NpC (Fm-3m, for Np) | experimental | effective paramagnetic moment 3.37 μB
Dy3Al2 (for Dy) | experimental | effective paramagnetic moment 10.8 μB
(NH4)2MnCl6 (Fm-3m, K2PtCl6 type, for Mn) | experimental | effective paramagnetic moment 3.99 μB
HoPt2Si2 (for Ho) | experimental | effective paramagnetic moment 10.56 μB
La0.5Sr1.5CoO4 (powder, K2NiF4 type, Curie-Weiss fit below 500 K, for Co) | experimental | effective paramagnetic moment 2.95 μB
BaCa4(CoN2)2 (Curie-Weiss fit at high temperatures, for Co) | experimental | effective paramagnetic moment 3.1 μB
K2CrF6 (for Cr, 298 K) | experimental | effective paramagnetic moment 2.8 μB
UCd11 (for U) | experimental | effective paramagnetic moment 3.45 μB
Fe0.87Co0.13S (mean per metal atom, Curie-Weiss fit) | experimental | effective paramagnetic moment 4.9 μB
Sm2(SO4)3(H2O)8 (from susceptibility at a single temperature, diamagnetic correction applied, for Sm, 297.3 K) | experimental | effective paramagnetic moment 1.66 μB
Pd0.98Gd0.02 (for Gd) | experimental | effective paramagnetic moment 7.6 μB
K2MnCl6 (Fm-3m, powder, K2PtCl6 type, from single susceptibility value, for Mn, 293 K) | experimental | effective paramagnetic moment 3.89 μB
Bi1.647Fe1.157Nb1.118O7 (Fd-3m, pyrochlore, Curie-Weiss behaviour above 150 K, for Fe) | experimental | effective paramagnetic moment 5.23 μB
YBa2Cu2.7Fe0.3O6.96 (tetragonal 1-2-3, for Fe) | experimental | effective paramagnetic moment 3.7 μB
DyH2 (apparent moment at ordinary temperatures, for Dy) | experimental | effective paramagnetic moment 10.8 μB
SrCrO3 (Pm-3m, cubic perovskite, fitted above 150 K, for Cr) | experimental | effective paramagnetic moment 2.98 μB